Reported measurements

composition	melting point (experimental) [°C]
Pb2Bi6Se2Te9 (incongruent)	610
Ba(NH2)2	280
CaClF (incongruent)	755
ZrI4 (above sublimation point, under pressure)	499
Cu3Ge (incongruent)	700
MgAl2O4 (Fd-3m, spinel, approximate)	2105
Fe (Im-3m, δ, bcc)	1534
B10H14	98.78